Researchers measured Ge (solid at the melting point) and found that its electron mobility is 370 cm²/(V s).
Researchers measured InAs (F-43m, 1e+17 carriers per cm³, zincblende, approximate, doping about 1e17 cm-3, 300 K) and found that its electron mobility is 20000 cm²/(V s).
When InAs0.98Sb0.02 (3.2e+16 carriers per cm³, 300 K) is measured, the electron mobility is 25000 cm²/(V s).
When ZnO (film, 7.8e+20 carriers per cm³, Al-doped, n-type, Hall) is measured, the electron mobility is 18.1 cm²/(V s).
Researchers measured SnS (1.7e+18 carriers per cm³, n-type, S-deficient SnS1-x (Sn:S about 1:0.96), 298 K) and found that its electron mobility is 92 cm²/(V s).
When InAs (film, 2e+16 carriers per cm³, undoped n-type, MBE layer 6-10 um thick on GaAs, Hall, 300 K) is measured, the electron mobility is 23000 cm²/(V s).
When GaN (P63mc, wurtzite, 300 K) is measured, the electron mobility is 1400 cm²/(V s).
Researchers measured TiO2 (I41/amd, anatase) and found that its electron mobility is 20 cm²/(V s).
Researchers measured Ar (solid, low-field, 83 K) and found that its electron mobility is 1000 cm²/(V s).
When InAs0.8P0.2 (n-type, Hall constant -180 cm3/As) is measured, the electron mobility is 10000 cm²/(V s).
Researchers measured CdTe (zincblende, 300 K) and found that its electron mobility is 900 cm²/(V s).
Researchers measured GaP0.75As0.25 (2.1e+18 carriers per cm³, Te doped, 300 K) and found that its electron mobility is 90 cm²/(V s).
Researchers measured GaAs (1.7e+08 carriers per cm³, undoped semi-insulating, dislocation-free, LEC-grown, 300 K) and found that its electron mobility is 5100 cm²/(V s).
Researchers measured GaAs (film, 3e+17 carriers per cm³, undoped n-type, plasma-assisted epitaxy, Hall) and found that its electron mobility is 3500 cm²/(V s).
Researchers measured GaAs (film, n-type epitaxial, sample 177G, 77 K) and found that its electron mobility is 26200 cm²/(V s).
Researchers measured InN (film, 1.9e+18 carriers per cm³, n-type, 350 nm film, average over film including surface accumulation layer, Hall) and found that its electron mobility is 1030 cm²/(V s).
When SiC (β, lightly doped, 300 K) is measured, the electron mobility is 900 cm²/(V s).
When Mg2Si (300 K) is measured, the electron mobility is 405 cm²/(V s).
When GaAs (film, 4.5e+14 carriers per cm³, undoped n-type vapour-grown epitaxial layer, Hall, 300 K) is measured, the electron mobility is 7000 cm²/(V s).
Researchers measured BP ((111) face, n-type, (111) crystal) and found that its electron mobility is 36.5 cm²/(V s).
When Si (film, 1e+16 carriers per cm³, n-type, 1.0 um (100) film on (1-102) sapphire, Hall) is measured, the electron mobility is 500 cm²/(V s).
When InP (film, 2e+14 carriers per cm³, n-type, undoped epitaxial layer, highest value, Hall, 298 K) is measured, the electron mobility is 5300 cm²/(V s).
Researchers measured GaSe (hexagonal, 300 K) and found that its electron mobility is 60 cm²/(V s).
Researchers measured Si (lightly doped, lattice mobility, drift, 300 K) and found that its electron mobility is 1350 cm²/(V s).